Experiment gives FeSi2 (film, 8e+18 carriers per cm³, β, p-type, epitaxial film, Hall, 298 K) a hole mobility of 128 cm²/(V s).
Experiment gives Si (intrinsic material, 300 K) a hole mobility of 450 cm²/(V s).
Experiments find that PbS (polycrystal, 1e+16 carriers per cm³, undoped pellet consolidated from nanocrystals, limited by grain-boundary barriers, Hall, 298 K) has a hole mobility of 20 cm²/(V s).
Experiment gives Sb2Te3 (R-3m, tetradymite type, maximum reported value) a hole mobility of 360 cm²/(V s).
Experiment gives PbTe (2.5e+19 carriers per cm³, p-type, 0.15 at.% Tl, Hall, 77 K) a hole mobility of 1670 cm²/(V s).
Experiments find that GaSb (film, undoped p-type, p = 3-4e16 cm-3, MOVPE, approximate, Hall, 295 K) has a hole mobility of 1000 cm²/(V s).
Experiment gives Cd0.85Zn0.15Te (F-43m, zincblende, 300 K) a hole mobility of 120 cm²/(V s).
Experiment gives ZnS (F-43m, zincblende) a hole mobility of 72 cm²/(V s).
Experiment gives CoAs3 (Im-3, skutterudite, approximate value, 298 K) a hole mobility of 4000 cm²/(V s).
Experiments find that GaAs (dopant concentration 1e15 cm-3, drift, 300 K) has a hole mobility of 380 cm²/(V s).
Experiments find that Sr3Sc2O5Cu2S2 (undoped) has a hole mobility of 150 cm²/(V s).
Experiment gives Cu2O (film, p-type, RF sputtered, annealed at 200 C for 10 h, 15.72 nm grains, Hall) a hole mobility of 18.5 cm²/(V s).
Experiments find that GaP (8e+14 carriers per cm³, undoped, solution-grown, usually compensated, 77 K) has a hole mobility of 455 cm²/(V s).
Experiments find that AlSb (boat grown, est. impurities 2e16 cm-3, 77 K) has a hole mobility of 3000 cm²/(V s).
Experiments find that CdS (lattice mobility, drift, 298 K) has a hole mobility of 23 cm²/(V s).
Experiment gives InP (4.2e+17 carriers per cm³, p-type, Zn-doped, 300 K) a hole mobility of 105 cm²/(V s).
Experiments find that Ge (diamond, high-purity, drift, 77 K) has a hole mobility of 42000 cm²/(V s).
Experiments find that InSb (film, p-type, Be-implanted to 2e18 cm-3 and annealed, 0.6 um layer on GaAs, Hall, 77 K) has a hole mobility of 535 cm²/(V s).
Experiments find that Sb2Te3 (film, 1.4e+19 carriers per cm³, 59.1% Te, deposited at 180 C, Hall) has a hole mobility of 143.2 cm²/(V s).
Experiment gives ZnSnAs2 (impure p-type, preliminary) a hole mobility of 22 cm²/(V s).
Experiments find that CdTe (approximate value, 300 K) has a hole mobility of 80 cm²/(V s).
Experiments find that ZnGeP2 (1e+16 carriers per cm³, p-type, 298 K) has a hole mobility of 7 cm²/(V s).
Experiments find that C (film, diamond, boron-doped homoepitaxial film, highest reported, Hall, 290 K) has a hole mobility of 1860 cm²/(V s).
Experiment gives Si0.38Ge0.62 (film, 1.4e+18 carriers per cm³, polycrystalline CVD film, boron-doped p-type, annealed at 450 C, Hall, 298 K) a hole mobility of 9.34 cm²/(V s).
Experiments find that Mg0.14Zn0.86O (film, 4.2e+15 carriers per cm³, wurtzite, p-type, MOCVD film on sapphire) has a hole mobility of 0.82 cm²/(V s).
Experiments find that InSb (listed as (light) hole mobility, 298 K) has a hole mobility of 750 cm²/(V s).
Experiment gives C (Fd-3m, diamond, synthetic, boron-doped, NA-ND 5.5e17 cm-3, 300 K) a hole mobility of 290 cm²/(V s).
Experiments find that Te (298 K) has a hole mobility of 560 cm²/(V s).
Experiments find that PbS has a hole mobility of 620 cm²/(V s).
Experiments find that GaSb (F-43m, zincblende, highest reported value, Hall, 300 K) has a hole mobility of 1400 cm²/(V s).
Experiment gives GaAs0.98Sb0.02 (film, vapour-grown single-crystal epitaxial film, 77 K) a hole mobility of 700 cm²/(V s).
Experiment gives GaAs0.3Sb0.7 (film, 3.4e+16 carriers per cm³, vapour-grown epitaxial single crystal, 300 K) a hole mobility of 251 cm²/(V s).